Laboratory data

By experiment, one obtains for MnSb2O6 (P321, powder, stable trigonal P321, for Mn, 200 to 300 K) an effective paramagnetic moment of 5.86 μB.

By experiment, one obtains for MnS2 (Pa-3, pyrite, from Curie-Weiss fit, for Mn) an effective paramagnetic moment of 6.1 μB.

By experiment, one obtains for Ce2S3 (for Ce, 300 K) an effective paramagnetic moment of 2.44 μB.

Measurements on NiF2 (P42/mnm, rutile, for Ni) yield an effective paramagnetic moment of 3.5 μB.

Measurements on NpN (Curie-Weiss fit with temperature-independent term, for Np) yield an effective paramagnetic moment of 2.13 μB.

By experiment, one obtains for K2FeF5 (for Fe) an effective paramagnetic moment of 5.93 μB.

By experiment, one obtains for CsO2 (II, per O2- ion, Curie-Weiss fit, for O) an effective paramagnetic moment of 1.92 μB.

By experiment, one obtains for Ce2S3 (for Ce) an effective paramagnetic moment of 2.66 μB.

Measurements on Gd2NiB10 (Pbam, for Gd) yield an effective paramagnetic moment of 7.31 μB.

By experiment, one obtains for HoCd (Pm-3m, CsCl type, sample with excess rare earth, for Ho) an effective paramagnetic moment of 10 μB.

By experiment, one obtains for K3Fe(CN)6 (low-spin Fe3+, for Fe) an effective paramagnetic moment of 2.3 μB.

By experiment, one obtains for Cr2.04Se3 (P-31c, trigonal, for Cr) an effective paramagnetic moment of 3.84 μB.

Measurements on NdRh4B4 (CeCo4B4 type, for Nd) yield an effective paramagnetic moment of 3.58 μB.

Measurements on Mn0.001Cu0.999 (spin-glass alloy, clusters may enhance moment, for Mn) yield an effective paramagnetic moment of 5.5 μB.

By experiment, one obtains for La2Ni0.8Li0.2O4 (for Ni) an effective paramagnetic moment of 1.24 μB.

By experiment, one obtains for V6O11 (low-temperature phase, between 23 and 170 K, for V) an effective paramagnetic moment of 1.364 μB.

Measurements on MnCO3 (for Mn) yield an effective paramagnetic moment of 5.61 μB.

By experiment, one obtains for GdRh5 (high-temperature phase, unannealed, for Gd) an effective paramagnetic moment of 7.95 μB.

Measurements on BaMnF6 (for Mn, 300 K) yield an effective paramagnetic moment of 3.8 μB.

Measurements on FeCl2 (CdCl2 type, for Fe, 300 K) yield an effective paramagnetic moment of 5.87 μB.

Measurements on Nd (polycrystal, for Nd) yield an effective paramagnetic moment of 3.33 μB.

By experiment, one obtains for EuS (for Eu) an effective paramagnetic moment of 7.9 μB.

By experiment, one obtains for Lu (hcp, no local 4f moment, for Lu) an effective paramagnetic moment of 0.2 μB.

By experiment, one obtains for CeS2 (for Ce) an effective paramagnetic moment of 2.6 μB.

Measurements on Cr2Se3 (ceramic, for Cr) yield an effective paramagnetic moment of 3.8 μB.

Measurements on K3CuF6 (approximate, for Cu) yield an effective paramagnetic moment of 2.8 μB.

Measurements on DyNi2B2C (for Dy, in the basal plane, 2 to 300 K) yield an effective paramagnetic moment of 9.84 μB.

By experiment, one obtains for K3Fe(CN)6 (for Fe, 80 K) an effective paramagnetic moment of 2.2 μB.

By experiment, one obtains for NH4V(SO4)2(H2O)12 (for V, 90 K) an effective paramagnetic moment of 2.78 μB.

By experiment, one obtains for ErSi (for Er, 300 K) an effective paramagnetic moment of 9.38 μB.

By experiment, one obtains for MnP (above 291.5 K, for Mn) an effective paramagnetic moment of 2.92 μB.

By experiment, one obtains for HoMn12 (I4/mmm, ThMn12 type, from data above the Neel temperature; small Mn contribution included, for Ho) an effective paramagnetic moment of 10.4 μB.